Laboratory data

As measured, K0.475Na0.475Li0.05NbO3 is found to have a piezoelectric coefficient d33 of 83 pC/N.

As measured, K0.5Na0.5Ta0.37Nb0.63O3 (poled at 2000 V/mm, 298 K) is found to have a piezoelectric coefficient d33 of 86 pC/N.

Ba0.8Bi0.1Na0.1TiO3 (ceramic) was studied experimentally, and its piezoelectric coefficient d33 equals 56 pC/N.

As measured, Bi0.46Na0.46Ba0.08Ti0.996Hf0.004O3 is found to have a piezoelectric coefficient d33 of 136 pC/N.

As measured, BaTiO3 (ceramic, conventional solid-state reaction ceramic) is found to have a piezoelectric coefficient d33 of 190 pC/N.

Ba2NaNb5O15 (orthorhombic 2mm) was studied experimentally, and its piezoelectric coefficient d33 equals 37 pC/N.

As measured, Na0.5K0.5NbO3 (ceramic, perovskite, sintered with 5 mol% LiF) is found to have a piezoelectric coefficient d33 of 138 pC/N.

As measured, Sr0.105K0.425Bi0.455TiO3 (ceramic, 298 K) is found to have a piezoelectric coefficient d33 of 120 pC/N.

As measured, GaN (298 K) is found to have a piezoelectric coefficient d33 of 3.7 pC/N.

Pb(Ti0.465Zr0.535)O3 (ceramic, poled, near phase boundary, highest value) was studied experimentally, and its piezoelectric coefficient d33 equals 200 pC/N.

As measured, (Bi0.5Na0.5TiO3)0.92(BaTiO3)0.06(Y0.5Na0.5TiO3)0.02 is found to have a piezoelectric coefficient d33 of 159 pC/N.

BaTiO3 (ceramic, poled, solid-state route, sintered at 1210 C, 2 um grains, 298 K) was studied experimentally, and its piezoelectric coefficient d33 equals 419 pC/N.

Ba0.89Bi0.055K0.055TiO3 (ceramic, perovskite) was studied experimentally, and its piezoelectric coefficient d33 equals 36 pC/N.

As measured, BaTiO3 (ceramic, tetragonal perovskite) is found to have a piezoelectric coefficient d33 of 190 pC/N.

BiAlO3 (ceramic, rhombohedral, made under high pressure) was studied experimentally, and its piezoelectric coefficient d33 equals 28 pC/N.

As measured, ZnO (P63mc, wurtzite) is found to have a piezoelectric coefficient d33 of 12 pC/N.